Researchers measured Al2O3 (sapphire, approximate, measured 60 degrees from c axis) and found that its Knoop hardness is 3000 kgf/mm².